Values from experiment

- SiO2 (quartz, rotated AT-cut plate axes, not standard crystal axes): piezoelectric coefficient e25 (measured) 0.10718 C/m²